- CuTe2Br (CuTe2Cl type): monoclinic angle β (measured) 135.1 °
- SiSn2S4 (monoclinic): monoclinic angle β (measured) 116.84 °
- ThC2 (α, monoclinic): monoclinic angle β (measured) 103.2 °
- NiNa3P3O10(H2O)12: monoclinic angle β (measured) 90 °
- Ca4Al8Si8O32(H2O)16 (gismondine): monoclinic angle β (measured) 92.5 °
- V3O4(OH)4 (doloresite): monoclinic angle β (measured) 103.92 °
- K3Cu5AlO2(AsO4)4 (dmisokolovite, monoclinic): monoclinic angle β (measured) 91.716 °
- Pu (α (monoclinic), 294 K): monoclinic angle β (measured) 101.79 °
- Dy2Ni15B6 (298 K): monoclinic angle β (measured) 94.57 °
- AgHgAsS3 (laffittite): monoclinic angle β (measured) 115.16 °
- GdCa4O(BO3)3: monoclinic angle β (measured) 101.25 °
- Ce2SiS5 (monoclinic): monoclinic angle β (measured) 101.55 °
- Mg(HSO4)2 (P2_1/n setting): monoclinic angle β (measured) 99.9 °
- NaAl3(PO4)2(OH)4 (brazilianite, monoclinic): monoclinic angle β (measured) 97.351 °
- NaIn(SiO3)2 (clinopyroxene): monoclinic angle β (measured) 107 °
- PbBi4S7 (monoclinic): monoclinic angle β (measured) 105.02 °
- KCaSi4O9(OH)(H2O)3 (shlykovite): monoclinic angle β (measured) 94.6 °
- Na5P3O10 (Phase I (high-temperature form)): monoclinic angle β (measured) 112 °
- Mn2(PO4)(OH) (triploidite): monoclinic angle β (measured) 108.23 °
- AlPO4(H2O)2 (metavariscite): monoclinic angle β (measured) 90.35 °
- ZrI4 (monoclinic): monoclinic angle β (measured) 103.2 °
- Na4Zr(S2O7)4: monoclinic angle β (measured) 113.64 °
- Ca2(H2O)10Al4Si12O32 (goosecreekite): monoclinic angle β (measured) 105.72 °
- KPrP4O12 (β): monoclinic angle β (measured) 115.11 °